Laboratory data

compound, source, formation enthalpy [kcal/mol]
"Cr2O3 (R-3c, corundum, 298 K)", measured, -269.7
Pb3(CO3)2(OH)2 (hydrocerussite), measured, -457.5
BeH2 (298.15 K), measured, -4.6
GdI3 (298 K), measured, -147.6
CaO (298 K), measured, -151
CsBr (298 K), measured, -94.64
"GeS (orthorhombic, 298 K)", measured, -18.2
"ZrH1.85 (ε, 298 K)", measured, -38.2
KI (298 K), measured, -78.88
Re2O7 (298 K), measured, -297.5
"CsCNO (cyanate, 298 K)", measured, -96
Ba(H2PO4)2, measured, -750
AsI3 (298 K), measured, -13.7
YbC2 (298.15 K), measured, -17.9
"HgO (montroydite, red form)", measured, -21.71
TeO2 (298 K), measured, -77.1